HoMn2O5 (298 K) | measured | unit cell a = 7.33 Å, b = 8.46 Å, c = 5.68 Å
YbMo6S8 (R-3, rhombohedral, hexagonal axes) | measured | unit cell a = 9.14 Å
Pb14Sb30O5S54 (scainiite, monoclinic) | measured | unit cell b = 8.13 Å
La5S7 (P4bm, β'-La2S3, quenched high-pressure form) | measured | unit cell a = 11.44 Å, c = 5.28 Å